compound, source, Poisson's ratio
"U (α, sigma31, transverse strain along [100], along [001])", measured, -0.017
"Mg0.75Fe0.25Al2O4 (Fd-3m, spinel, Hill average from single-crystal constants)", measured, 0.291
"Al2O3 (ceramic, sintered, 99.5% pure, density 3.90 g/cm3)", measured, 0.22
"C (Fd-3m, diamond, 298 K)", measured, 0.07
"Pt0.552Rh0.448 (30 wt% Rh, 673 K)", measured, 0.334
"Na0.62WO3 (cubic, Hill average from measured single-crystal constants, 508 K)", measured, 0.264
Al (drawn), measured, 0.348
"Zr (grade 702, commercial purity, 298 K)", measured, 0.35
"SnO2 (P42/mnm, rutile, Hill average from single-crystal constants, 298 K)", measured, 0.294
"MgO (Fm-3m, rock salt, from stiffness constants, along [100])", measured, 0.23
"Si3N4 (ceramic, commercial roll ceramic, HC Starck N3214, 298 K)", measured, 0.28
"W (bcc, from measured elastic constants, loading along [001], along [001])", measured, 0.28
"Al (-S12/S11 from single-crystal elastic constants, along [100], 298 K)", measured, 0.38
"Si3N4 (ceramic, sintered, density 3.25 g/cm3, 296 K)", measured, 0.27
Al2TiO5, measured, 0.2
"Cu (polycrystal, derived from measured wave speeds)", measured, 0.3506
"Pt0.826Rh0.174 (10 wt% Rh, 673 K)", measured, 0.372
"CaWO4 (tetragonal, Hill average of single-crystal elastic constants, 293 K)", measured, 0.31
"InP (stress along [010], transverse strain along [001], along [010], 300 K)", measured, 0.359
"Si3N4 (ceramic, engineering ceramic)", measured, 0.27
"Mn (I-43m, A12)", measured, 0.236
"Ge (polycrystal, isotropic aggregate average computed from measured single-crystal constants, 300 K)", measured, 0.207
Fe2B, measured, 0.18
Gd3Ga5O12 (garnet), measured, 0.28
"Al2O3 (ceramic, 99.9% Al2O3, 298 K)", measured, 0.22
"Ge2S3 (amorphous, glass)", measured, 0.244
Pd77Cu6Si17 (amorphous), measured, 0.41
"SiO2 (α-quartz, adiabatic, Hill average from single-crystal elastic constants, 293 K)", measured, 0.078
"Ni (Fm-3m, fcc, from measured stiffnesses, c12/(c11+c12), along [001])", measured, 0.376
"Al2SiO5 (Pnma, sillimanite, Hill average from single-crystal elastic constants, 298 K)", measured, 0.271
"SiC (ceramic, commercial grade SiC-N)", measured, 0.16
"SiO2 (alpha-quartz, isotropic average from single crystal, 298 K)", measured, 0.077